Experimental results

Experiments find that Sb2Te3 (tetradymite) has a melting point of 622 °C.

Experiments find that TaB2 (P6/mmm, AlB2 type) has a melting point of 3100 °C.

Experiment gives PbO a melting point of 886 °C.

Experiment gives K2SrCl4 a melting point of 603 °C.

Experiment gives FeSi2 a melting point of 1210 °C.

Experiments find that Zn3P2 has a melting point of 1160 °C.

Experiments find that Al2O3 (ruby, Cr-doped) has a melting point of 2050 °C.

Experiment gives Ta a melting point of 2950 °C.

Experiment gives SrTaCl7 (incongruent) a melting point of 296 °C.

Experiments find that Gd2SiO5 (P21/c, approximate) has a melting point of 1950 °C.

Experiment gives NbN (Fm-3m, rock salt) a melting point of 2575 °C.

Experiment gives LiNH2 (I-4, tetragonal) a melting point of 373 °C.